Task: give the experimental result for Co2FeSi (Fm-3m, film, L2_1, sputtered film, about 10% atomic disorder, extrapolated to 0 K, 0 K).
Answer: saturation moment per atom 1.25 μB

Q: What saturation moment per atom has been measured for LuCo4B?
A: 0.357 μB.

Task: give the experimental result for Fe0.8Rh0.2.
Answer: saturation moment per atom 2.42 μB

Q: What saturation moment per atom has been measured for Ni0.912Si0.088 (extrapolated to 0 K)?
A: 0.28 μB.

Task: give the experimental result for Ni50.4Mn24.6Ga25.0 (martensite, at 9 T, 10 K).
Answer: saturation moment per atom 1.03 μB

Task: give the experimental result for UNi2 (P63/mmc, MgZn2 type, 4.2 K).
Answer: saturation moment per atom 0.04 μB

Q: What saturation moment per atom has been measured for Y6Fe23 (Fm-3m, powder, Th6Mn23 type, 4.2 K)?
A: 1.57 μB.

Task: give the experimental result for Y0.17Fe0.83 (amorphous, film, evaporated film, no well-defined magnetic transition).
Answer: saturation moment per atom 1.58 μB

Task: give the experimental result for Co2CrAl (Pm-3m, film, B2, polycrystalline, on SiOx, grown at 300 K).
Answer: saturation moment per atom 0.23 μB

Q: What saturation moment per atom has been measured for La0.7Sr0.3MnO3?
A: 0.72 μB.

Task: give the experimental result for Sm3Fe24.0Cr5.0 (C2/m, powder, 4.2 K).
Answer: saturation moment per atom 1.12 μB

Q: What saturation moment per atom has been measured for Fe0.7Ni0.3 (mean moment, mainly bcc with minor fcc before annealing, 2 K)?
A: 2.272 μB.

Task: give the experimental result for MnCr2S3.9Se0.1 (Fd-3m, spinel, extrapolated to zero field, 1.5 K).
Answer: saturation moment per atom 0.234 μB

Q: What saturation moment per atom has been measured for Sr1.8Eu0.2FeMoO6 (Fm-3m, cubic double perovskite, at 60 K, maximum versus temperature; antisite disorder about 23%, 60 K)?
A: 0.225 μB.

Q: What saturation moment per atom has been measured for Ni (fcc, 0 K)?
A: 0.606 μB.

Q: What saturation moment per atom has been measured for Fe3O4 (Fd-3m, inverse spinel)?
A: 0.583 μB.

Q: What saturation moment per atom has been measured for MnSb (0 K)?
A: 1.76 μB.

Task: give the experimental result for Co (film, fcc, 3 ML film between Ag layers, 5 K).
Answer: saturation moment per atom 1.65 μB

Q: What saturation moment per atom has been measured for Ni0.8031Rh0.1969 (from spontaneous magnetization)?
A: 0.472 μB.

Task: give the experimental result for Ni0.879Pd0.121 (extrapolated to 0 K).
Answer: saturation moment per atom 0.6 μB

Task: give the experimental result for Pr2Co15Mn2 (77 K).
Answer: saturation moment per atom 1.62 μB

Q: What saturation moment per atom has been measured for Y2Fe17C2.2?
A: 1.7 μB.

Task: give the experimental result for CuCr2O4 (tetragonal spinel (c/a < 1), approximate).
Answer: saturation moment per atom 0.071 μB

Q: What saturation moment per atom has been measured for Co2VGa (Heusler)?
A: 0.48 μB.